{"formula": "C60 (fcc)", "source": "lab-measured", "bulk modulus [GPa]": 9.5}
{"formula": "Th (fcc)", "source": "lab-measured", "bulk modulus [GPa]": 54}
{"formula": "Mg2SiO4 (wadsleyite (beta), isothermal, anhydrous)", "source": "lab-measured", "bulk modulus [GPa]": 165}
{"formula": "Ne (solid, solid, below room temperature)", "source": "lab-measured", "bulk modulus [GPa]": 1}
{"formula": "Si (Fd-3m)", "source": "lab-measured", "bulk modulus [GPa]": 97.7}
{"formula": "Dy2O3 (Ia-3, polycrystal, Mn2O3 type, isothermal, 298 K)", "source": "lab-measured", "bulk modulus [GPa]": 149.51}
{"formula": "TmSe0.32Te0.68 (adiabatic, from elastic constants, initial value)", "source": "lab-measured", "bulk modulus [GPa]": 35}
{"formula": "Ca3Fe2(SiO4)3 (andradite (garnet))", "source": "lab-measured", "bulk modulus [GPa]": 159}
{"formula": "ZnF2 (P42/mnm, rutile, isothermal, Hill average of single-crystal constants, 298 K)", "source": "lab-measured", "bulk modulus [GPa]": 109.57}
{"formula": "H2O (Pn-3m, ice VII, Birch-Murnaghan fit, extrapolated to zero pressure, 300 K)", "source": "lab-measured", "bulk modulus [GPa]": 23.9}
{"formula": "Ni (fcc, 0 K)", "source": "lab-measured", "bulk modulus [GPa]": 188}
{"formula": "Ag (fcc)", "source": "lab-measured", "bulk modulus [GPa]": 100.7}
{"formula": "Ti (P63/mmc, hcp)", "source": "lab-measured", "bulk modulus [GPa]": 106}
{"formula": "Mg3Al2Si3O12 (Ia-3d, garnet, adiabatic, 298 K)", "source": "lab-measured", "bulk modulus [GPa]": 175}
{"formula": "MgO (Fm-3m, rock salt, adiabatic, from single-crystal constants, 298 K)", "source": "lab-measured", "bulk modulus [GPa]": 162.26}
{"formula": "Re (polycrystal, 298 K)", "source": "lab-measured", "bulk modulus [GPa]": 365}